Q: What Pockels coefficient has been measured for LiNbO3 (at 632.8 nm, r33, unclamped, congruent, 10 mol% MgO doped)?
A: 36 pm/V.

Q: What Pockels coefficient has been measured for GaPO4 (at 632.8 nm, alpha-quartz type, r41, unclamped, IEEE 176-1987 sign, right-handed crystal, 298 K)?
A: -0.62 pm/V.

Q: What Pockels coefficient has been measured for KH2PO4 (at 633 nm, tetragonal, r63)?
A: 10.6 pm/V.

Task: give the experimental result for NH4H2AsO4 (r63).
Answer: Pockels coefficient 9.2 pm/V

Q: What Pockels coefficient has been measured for SiC (F-43m, film, at 633 nm, 3C, r41, n-type, free-standing film)?
A: 2.7 pm/V.

Q: What Pockels coefficient has been measured for HgS (at 633 nm, α (cinnabar), r41, unclamped)?
A: 1.55 pm/V.

Task: give the experimental result for LiTaO3 (r13, clamped).
Answer: Pockels coefficient 8 pm/V

Q: What Pockels coefficient has been measured for BaTiO3 (at 514 nm, largest component)?
A: 820 pm/V.

Q: What Pockels coefficient has been measured for CdTe (F-43m, zincblende)?
A: 6 pm/V.

Task: give the experimental result for GaAs (at 10600 nm, r41, unclamped (low frequency)).
Answer: Pockels coefficient 1.6 pm/V

Task: give the experimental result for KNbO3 (at 632.8 nm, r223 (r23), clamped).
Answer: Pockels coefficient 7.1 pm/V

Task: give the experimental result for Sr0.75Ba0.25Nb2O6 (P4bm, tetragonal tungsten bronze, r13).
Answer: Pockels coefficient 50 pm/V

Task: give the experimental result for Pb0.93La0.07(Zr0.62Ti0.38)0.9825O3 (ceramic, effective r_c = (n3/n1)^3 r33 - r13, unclamped, poled).
Answer: Pockels coefficient 443 pm/V

Task: give the experimental result for KH2PO4 (at 514 nm, main component).
Answer: Pockels coefficient 10.6 pm/V

Task: give the experimental result for LiNbO3 (at 633 nm, r13, clamped and unclamped equal, absolute value, congruent, undoped).
Answer: Pockels coefficient 8.5 pm/V

Q: What Pockels coefficient has been measured for ZnTe (at 589 nm, cubic (-43m), r41)?
A: 4.51 pm/V.

Q: What Pockels coefficient has been measured for InP (F-43m, at 1500 nm, zincblende, r41, unclamped (constant stress))?
A: -1.63 pm/V.

Task: give the experimental result for ZnGeP2 (at 5000 nm, tetragonal, r41, unclamped).
Answer: Pockels coefficient 1.8 pm/V

Task: give the experimental result for GaP (r41, unclamped).
Answer: Pockels coefficient -0.76 pm/V

Task: give the experimental result for Ba3(B3O6)2 (at 633 nm, β, r131 (r51), unclamped, 293 K).
Answer: Pockels coefficient 1.7 pm/V

Q: What Pockels coefficient has been measured for KH2PO4 (at 550 nm, r41 = r52, low frequency)?
A: 9.9 pm/V.

Task: give the experimental result for K2Ni2(SO4)3 (r41, unclamped, at 453-642 nm).
Answer: Pockels coefficient 1 pm/V

Q: What Pockels coefficient has been measured for Bi12SiO20 (sillenite, r41)?
A: 4 pm/V.

Q: What Pockels coefficient has been measured for ZnS (zincblende, r41, clamped)?
A: 2 pm/V.

Task: give the experimental result for InP (F-43m, at 1208 nm, zincblende, r41, unclamped).
Answer: Pockels coefficient -1.49 pm/V

Task: give the experimental result for GaAs (at 1064.2 nm, r41, clamped, 298 K).
Answer: Pockels coefficient -1.33 pm/V

Q: What Pockels coefficient has been measured for ZnSe (cubic, r41, unclamped)?
A: 1.8 pm/V.

Task: give the experimental result for LiNbO3 (r33; Li/Nb = 0.95).
Answer: Pockels coefficient 30 pm/V

Q: What Pockels coefficient has been measured for CdS (at 1150 nm, hexagonal 6mm, r33)?
A: 3.2 pm/V.

Q: What Pockels coefficient has been measured for Ba2NaNb5O15 (at 633 nm, orthorhombic, r13, unclamped, 298 K)?
A: 15 pm/V.

Q: What Pockels coefficient has been measured for KNbO3 (at 633 nm, orthorhombic, r42, unclamped, 295 K)?
A: 380 pm/V.

Q: What Pockels coefficient has been measured for KNbO3 (orthorhombic, r23, unclamped)?
A: 6 pm/V.